{"formula": "Si", "source": "lab-measured", "band gap [eV]": 1.12}
{"formula": "Ge8Sb2Te11 (amorphous)", "source": "lab-measured", "band gap [eV]": 0.82}